Reported measurements

Q: What piezoelectric coefficient d15 has been measured for BaTiO3 (tetragonal, poled, 293 K)?
A: 250 pC/N.

Task: give the experimental result for ZnO (zincite).
Answer: piezoelectric coefficient d15 -8.3 pC/N

Task: give the experimental result for Na0.475Bi0.475Ba0.05TiO3 (rhombohedral, [001]c-poled, multidomain).
Answer: piezoelectric coefficient d15 162 pC/N

Q: What piezoelectric coefficient d15 has been measured for CdS (hexagonal 6mm)?
A: -14 pC/N.

Task: give the experimental result for CdSe (P63mc, wurtzite).
Answer: piezoelectric coefficient d15 -10.5 pC/N

Q: What piezoelectric coefficient d15 has been measured for BaTiO3 (tetragonal perovskite, single-domain, 298 K)?
A: 587 pC/N.

Q: What piezoelectric coefficient d15 has been measured for Ba2NaNb5O15 (293 K)?
A: 32 pC/N.

Task: give the experimental result for BaTiO3 (point group 4mm).
Answer: piezoelectric coefficient d15 587 pC/N

Task: give the experimental result for Pb(Ti0.46Zr0.54)O3 (ceramic, rhombohedral perovskite, poled ceramic).
Answer: piezoelectric coefficient d15 440 pC/N

Task: give the experimental result for Ba0.917Ca0.083TiO3 (ceramic, poled; 95 wt% BaTiO3, 5 wt% CaTiO3, 298 K).
Answer: piezoelectric coefficient d15 242 pC/N